Laboratory data

composition	density (measured) [g/cm³]
Fe2SiO4 (300 K)	4.4
Fe3O4	5
CaS	2.6
CaF2 (fluorite, approximate, 298 K)	3.2
Mn9Zn6Sb2Si4O28 (P-1, yeatmanite, from specific gravity)	5
Li3Al(BO3)2 (P-1, calculated from X-ray cell)	2.4
P (white (yellow), cubic, 293 K)	1.8
ZnGa2Se4 (I-4, defect chalcopyrite, structure assignment uncertain)	5.2
B (R-3m, α-rhombohedral, 293 K)	2.5
TiCl4	2.1
KCa4Si8O20F(H2O)8 (apophyllite, 298 K)	2.4
AlN (P63mc, ceramic, wurtzite, technical-grade ceramic, approximate guide value)	3.2
Na6Sn2Se7 (monoclinic, experimental density)	3.7
SrTiO3 (isometric)	5.1
Fe0.92O (Fm-3m, wustite, NaCl type)	5.6
BiTeI (experimental density)	6.9
S (orthorhombic, 368.55 K)	2
Al2SiO4F2 (topaz)	3.5
In2O3 (film, ion-beam sputtered at 1200 eV, 95.6% dense)	6.8
CuSO4(H2O)5 (chalcanthite, specific gravity of mineral)	2.3
LiLu(SO4)2	3.6
U (β, calculated from lattice constants, 993 K)	18
Mo (at 273 or 293 K)	10
SiO2 (amorphous, quartz amorphised by fast neutrons, 1.5e20 per cm2)	2.3
Sb2O3 (powder, white pigment, printed as relative density)	5.7
BiOF (P4/nmm, zavaritskite, from X-ray cell)	9.2
Ba3Al2N4 (orthorhombic, calculated from lattice parameters)	5.5
PuB4 (tetragonal, theoretical density)	9.4
YVO4 (I41/amd, zircon, 298 K)	4.2
Cu2V2O7 (Fddd, α (blossite), calculated from X-ray cell)	4.1
HfC0.94	13
PtCu (R-3m, hongshiite)	16